Measured properties

Si (for Hg) | measured | defect level above the valence band 0.25 eV
ZnO (acceptor, -/0, Li on Zn site, uncertainty 0.10 eV, for Li) | measured | defect level above the valence band 0.65 eV
Si (acceptor, substitutional on Si site, for Ga) | measured | defect level above the valence band 0.071 eV
GaP (optical threshold, deeper Cu centre (B-like, possibly a complex), Cu-diffused p-type Mg-doped, for Cu) | measured | defect level above the valence band 0.84 eV
Ge (acceptor, for In) | measured | defect level above the valence band 0.01 eV
InP (converted from level 1.2 eV below conduction band, for Co) | measured | defect level above the valence band 0.21 eV
Si (shallow acceptor, for Al) | measured | defect level above the valence band 0.0689 eV
Si (for interstitial Mn-substitutional B pair) | measured | defect level above the valence band 0.55 eV
Si (hole trap in irradiated p-type Si, for divacancy) | measured | defect level above the valence band 0.2 eV
Si (stable trigonal pair, interstitial Fe next to substitutional B, for Fe-B pair) | measured | defect level above the valence band 0.1 eV
Ge (acceptor, for Cu, 15 K) | measured | defect level above the valence band 0.041 eV
ZnSe (acceptor, approximate, for Cu) | measured | defect level above the valence band 0.7 eV
ZnSe0.5Te0.5 (acceptor, for Zn vacancy) | measured | defect level above the valence band 0.035 eV
GaAs (double donor, 0/+ transition, p-type Zn-doped, for As antisite) | measured | defect level above the valence band 0.74 eV
GaP (double donor, D++/D+ level, p-type, for P antisite on Ga site) | measured | defect level above the valence band 1.25 eV
Si (p-type, Si-implanted and annealed at 680 C, for {113} rod-like extended defect) | measured | defect level above the valence band 0.5 eV